Reported measurements

## Fe0.942Si0.058 (grain-oriented, 3 wt% Si, saturation flux density)
Experimental results
saturation magnetisation: 2 T

## Fe0.513Co0.487 (50 wt% Co permendur)
Experimental results
saturation magnetisation: 2.5 T

## Ni (Fm-3m, fcc, spontaneous magnetisation, low temperature)
Experimental results
saturation magnetisation: 0.64 T

## Ni36Co14Mn40Sn10 (5 K)
Experimental results
saturation magnetisation: 1 T

## Ga0.92Mn0.08As (ZnSe type)
Experimental results
saturation magnetisation: 0.07 T

## Fe0.65Co0.35 (35% Co)
Experimental results
saturation magnetisation: 2.4 T

## Sm2Fe17N3 (nitrogen content approximately 3)
Experimental results
saturation magnetisation: 1.6 T

## Fe (polycrystal, purified iron sheet, 99.95% Fe)
Experimental results
saturation magnetisation: 2.1 T

## MnSb (hexagonal)
Experimental results
saturation magnetisation: 0.89 T

## Fe2O3 (γ, inverse spinel)
Experimental results
saturation magnetisation: 0.52 T

## Li0.5Fe2.5O4 (spinel, 298 K)
Experimental results
saturation magnetisation: 0.39 T

## Fe (bcc, 300 K)
Experimental results
saturation magnetisation: 2.2 T

## MgAl0.4Fe1.6O4
Experimental results
saturation magnetisation: 0.054 T

## SrZn2Fe16O27 (W-type hexaferrite, 300 K)
Experimental results
saturation magnetisation: 0.54 T

## Mn1.2Ga (P4/mmm, polycrystal, L10, melt-spun and annealed ribbon)
Experimental results
saturation magnetisation: 0.78 T

## Tm3Fe5O12 (Ia-3d, garnet, 293 K)
Experimental results
saturation magnetisation: 0.11 T

## Ni0.771Fe0.229 (78 mass% Ni)
Experimental results
saturation magnetisation: 1.1 T

## Fe76.6Al1.3Si16.33N5.8 (film)
Experimental results
saturation magnetisation: 1.4 T

## Y1.2Ca0.75Sm0.3Tm0.75Fe4.25Ge0.75O12 (Ia-3d, film, garnet, epitaxial film, 1.09 um thick)
Experimental results
saturation magnetisation: 0.05 T

## BaCo0.75Zn0.75Fe16.5O27 (W-type, 293 K)
Experimental results
saturation magnetisation: 0.45 T

## SrFe12O19 (P63/mmc, magnetoplumbite)
Experimental results
saturation magnetisation: 0.47 T

## SrFe12O19 (hexagonal ferrite, 293 K)
Experimental results
saturation magnetisation: 0.48 T

## Fe0.65Co0.35 (saturation polarisation, rounded value)
Experimental results
saturation magnetisation: 2.5 T

## Ni (Fm-3m, fcc, 0 K)
Experimental results
saturation magnetisation: 0.63 T

## MgFe2O4 (0 K)
Experimental results
saturation magnetisation: 0.23 T

## LaCo5
Experimental results
saturation magnetisation: 0.91 T

## Fe80B14Si6 (amorphous, saturation induction)
Experimental results
saturation magnetisation: 1.5 T

## Gd0.15Ni0.85 (amorphous, 77 K)
Experimental results
saturation magnetisation: 0.05 T

## CrO2 (approximate, magnetic recording material)
Experimental results
saturation magnetisation: 0.63 T

## Y3Fe5O12 (Ia-3d, film, garnet, pure film, approximate value)
Experimental results
saturation magnetisation: 0.17 T

## Fe (saturation flux density)
Experimental results
saturation magnetisation: 2.1 T

## Fe80B16Zr4 (amorphous)
Experimental results
saturation magnetisation: 1.3 T